Reported measurements

Q: What diffusion prefactor D0 has been measured for CsBr (for Br, 688 to 803 K)?
A: 14 cm²/s.

Task: give the experimental result for Ag0.864Cd0.136 (for Ag, 831 to 1123 K).
Answer: diffusion prefactor D0 0.234 cm²/s

Q: What diffusion prefactor D0 has been measured for Fe (γ, for H)?
A: 0.0066 cm²/s.

Task: give the experimental result for Th (β, for N, 1713 to 1988 K).
Answer: diffusion prefactor D0 0.0032 cm²/s

Task: give the experimental result for Zn0.986Ag0.014 (for Zn, in the basal plane, 593 to 688 K).
Answer: diffusion prefactor D0 0.26 cm²/s

Q: What diffusion prefactor D0 has been measured for InAs (for Mg)?
A: 2e-06 cm²/s.

Task: give the experimental result for Ho (polycrystal, for C, 873 to 1430 K).
Answer: diffusion prefactor D0 0.028 cm²/s

Task: give the experimental result for CdS (interdiffusion, Se fraction up to 0.01, saturated S2 pressure, for Se, 923 to 1273 K).
Answer: diffusion prefactor D0 0.00016 cm²/s